Measured properties

Yb2(WO4)3 (4f, ionization energy from vacuum level, higher-energy peak, for Yb) was studied experimentally, and its core-level binding energy equals 19.1 eV. As measured, Ir (5p1/2, for Ir) is found to have a core-level binding energy of 63 eV. As measured, S (S 2p, elemental sulfur formed on peroxide-oxidised PbS surface, for S, 150 K) is found to have a core-level binding energy of 163.5 eV. As measured, NaCl (2p1/2, for Cl) is found to have a core-level binding energy of 200.7 eV. KCl (3s, for K) was studied experimentally, and its core-level binding energy equals 33.6 eV. Ca10(PO4)6(OH)2 (film, hydroxyapatite, 1s, PO4 bond, C 1s at 285.0 eV, for O) was studied experimentally, and its core-level binding energy equals 531.6 eV. ZrCr2H3.8 (3d5/2, relative to Fermi level, for Zr) was studied experimentally, and its core-level binding energy equals 179.5 eV. SiO2 (amorphous, film, Si 2p, Si4+ peak, layer on Si with Au nanoparticles, for Si) was studied experimentally, and its core-level binding energy equals 103 eV. As measured, Sr0.86Ce0.14FeO3 (powder, perovskite, Sr 3d5/2, lattice component, oxygen-deficient (3-delta), for Sr) is found to have a core-level binding energy of 132.5 eV. As measured, Al2O3 (γ, 1s, C 1s = 284.4 eV reference, for O) is found to have a core-level binding energy of 530.35 eV. Nb (2s, for Nb) was studied experimentally, and its core-level binding energy equals 2695 eV. SiO2 (amorphous, film, Si 2p, thermally grown, for Si) was studied experimentally, and its core-level binding energy equals 103.6 eV. As measured, LiCl (3s, for Cl) is found to have a core-level binding energy of 17.5 eV. As measured, SiC (P63mc, (0001) face, 4H, Si 2p, relative to valence band maximum, not Fermi level, for Si) is found to have a core-level binding energy of 98.98 eV. As measured, KCl (2s, for K) is found to have a core-level binding energy of 377 eV. BaHf0.5Ti0.5O3 (amorphous, film, 2p1/2, for Ti) was studied experimentally, and its core-level binding energy equals 464.4 eV. As measured, SiI4 (2p, for Si) is found to have a core-level binding energy of 103.8 eV. Os (4p3/2, for Os) was studied experimentally, and its core-level binding energy equals 470.7 eV. As measured, CdTe (film, 4d5/2, relative to valence band maximum, for Cd, 300 K) is found to have a core-level binding energy of 10.145 eV. As measured, LiF (F 1s, component in surface film on cycled battery cathode, for F) is found to have a core-level binding energy of 685.3 eV. As measured, Fe3O4 (Fe 2p, for Fe) is found to have a core-level binding energy of 711.4 eV. NaBr (3d, for Br) was studied experimentally, and its core-level binding energy equals 69.2 eV. As measured, S (2p1/2, for S) is found to have a core-level binding energy of 165 eV. As measured, Ti2O3 (film, 2p3/2, minor component in anodic TiO2 coating, for Ti) is found to have a core-level binding energy of 456.7 eV.